Measured properties

Experiment gives InAs a heat of fusion of 77.04 kJ/mol. Experiment gives Ag a heat of fusion of 10.69 kJ/mol. Experiments find that K2CO3 (monoclinic) has a heat of fusion of 27.9 kJ/mol. Experiments find that Bi2S3 has a heat of fusion of 78.2 kJ/mol. Experiments find that Tl2CO3 has a heat of fusion of 18.4 kJ/mol. Experiments find that TiBr4 (cubic) has a heat of fusion of 12.89 kJ/mol. Experiment gives Ge3Bi2Te6 a heat of fusion of 213 kJ/mol. Experiments find that NaNO3 (β, 579.2 K) has a heat of fusion of 14.6 kJ/mol. Experiments find that MnCl2 has a heat of fusion of 37.65 kJ/mol. Experiment gives Sn a heat of fusion of 7.071 kJ/mol. Experiments find that CoI2 has a heat of fusion of 35 kJ/mol. Experiments find that Na2TiO3 (I) has a heat of fusion of 70.29 kJ/mol. Experiments find that CaCl2 has a heat of fusion of 28.16 kJ/mol. Experiment gives MgSO4(H2O)7 a heat of fusion of 49.5 kJ/mol. Experiment gives Ti a heat of fusion of 15.52 kJ/mol. Experiment gives Ne (Fm-3m, fcc) a heat of fusion of 0.335 kJ/mol. Experiment gives S a heat of fusion of 1.727 kJ/mol. Experiments find that AgCl (cubic) has a heat of fusion of 13.2 kJ/mol. Experiment gives NaBrO3 a heat of fusion of 28 kJ/mol. Experiments find that B2S3 has a heat of fusion of 48 kJ/mol. Experiment gives Na2CrO4 a heat of fusion of 24 kJ/mol. Experiment gives In (A6) a heat of fusion of 3.3 kJ/mol. Experiment gives ThO2 (Fm-3m, fluorite) a heat of fusion of 90 kJ/mol. Experiment gives Rb (Im-3m, bcc) a heat of fusion of 2.1924 kJ/mol. Experiment gives ICl (P21/c, α) a heat of fusion of 11.6 kJ/mol. Experiment gives Ti a heat of fusion of 14.45 kJ/mol. Experiment gives FeCl3 a heat of fusion of 43.1 kJ/mol. Experiment gives Bi a heat of fusion of 11.1 kJ/mol. Experiments find that Na2SiO3 has a heat of fusion of 51.798 kJ/mol. Experiments find that GeSe has a heat of fusion of 24.7 kJ/mol. Experiments find that ReCl5 has a heat of fusion of 37.7 kJ/mol. Experiments find that YbCl3 has a heat of fusion of 38 kJ/mol.